Laboratory data

composition, source, elastic constant C13 [GPa]
"Al2O3 (R-3c, sapphire (corundum), 298 K)", measured, 115
"AgI (P63mc, wurtzite, 298 K)", measured, 19.6
"Lu (P63/mmc, hcp, 198 K)", measured, 27.8
"Fe2SiO4 (fayalite, 360 K)", measured, 97.7